Measured properties

MoSb2S (shortest Sb-Sb, along ladder tread, for Sb-Sb) | lab-measured | bond length 2.84 Å
EuH(SeO4)2 (mean, O coordinated by one metal atom, not H-bonded, for Se-O) | lab-measured | bond length 1.613 Å
VS4 (metal-metal distance within pair, paired phase, for V-V) | lab-measured | bond length 2.83 Å
BaS2 (C2/c, YbS2 type, within disulphide ion, for S-S) | lab-measured | bond length 2.118 Å